| formula | elastic constant C11 [GPa], measured |
|---|---|
| Pb (adiabatic, 293 K) | 49.53 |
| Pb (cubic, 298 K) | 48.8 |
| NaCl (293 K) | 48.7 |
| Gd3Fe5O12 (Ia-3d, garnet, 298 K) | 273.1 |
| CdGeAs2 (tetragonal, 298 K) | 94.5 |
| LiF (298 K) | 111.3 |
| Al (adiabatic, 773 K) | 80.3 |
| Mn3Al2Si3O12 (spessartite, garnet, 95 mol% spessartite, 298 K) | 309.5 |
| HgIn2Te4 (I-42m, defect stannite, 77 K or room temperature) | 43.1 |
| SrO | 180 |
| Re (P63/mmc, hcp) | 613 |
| Mg1.826Fe0.162SiO4 (olivine, 298 K) | 324 |
| NaCl (Fm-3m, NaCl structure, adiabatic, 4.2 K) | 57.33 |
| ZrC (Fm-3m, rock salt (B1)) | 470 |
| W | 501 |
| Si (Fd-3m, diamond, 1477 K) | 148 |